compound	isomer shift (experimental) [mm/s]
SrFe3Cr9O19 (4f2 site, relative to Rh, paramagnetic, for Fe, 467 K)	-0.04
Ba0.4La0.6CoO3 (relative to Fe metal; low-energy line, low-spin trivalent and tetravalent sites, for Fe, 407 K)	0.03